## Ba4Zn2Fe36O60 (U-type hexaferrite, 293 K)
Measured results
saturation magnetisation: 0.371 T

## Fe (saturation flux density, 99.9% pure iron)
Measured results
saturation magnetisation: 2.16 T

## CuFe2O4 (ceramic, bulk sputtering target, 298 K)
Measured results
saturation magnetisation: 0.214 T

## Fe3P (tetragonal, 293 K)
Measured results
saturation magnetisation: 1.19 T

## Ni (extrapolated to 0 K, 0 K)
Measured results
saturation magnetisation: 0.655 T

## Co0.96B0.04 (film, electroless deposited, saturation flux density Bs)
Measured results
saturation magnetisation: 1.4 T

## YCo11Ti (I4/mmm, ThMn12 type, spontaneous polarisation Js, 298 K)
Measured results
saturation magnetisation: 0.93 T

## YCo5 (P6/mmm, CaCu5 type, along c, 300 K)
Measured results
saturation magnetisation: 1.12 T

## Fe
Measured results
saturation magnetisation: 2.144 T

## Ni80Fe20 (film, electroplated, 12 um thick)
Measured results
saturation magnetisation: 1 T

## Fe67Co18B14Si1 (amorphous, metallic glass, saturation induction)
Measured results
saturation magnetisation: 1.8 T

## BaFe12O19 (film, magnetoplumbite, field perpendicular to film, sputtered at 390 W, 570 C substrate, along c)
Measured results
saturation magnetisation: 0.495 T